Reported measurements

H2O (P63/mmc, ice Ih, adiabatic, 257 K) | measured | elastic constant C33 15 GPa
Pb(Mg0.2333Nb0.4667Ti0.3)O3 (pseudo-tetragonal (4mm), poled along [001]) | measured | elastic constant C33 108 GPa
Ba0.4Na0.2NbO3 (mm2) | measured | elastic constant C33 135 GPa
LiNbO3 (298 K) | measured | elastic constant C33 242 GPa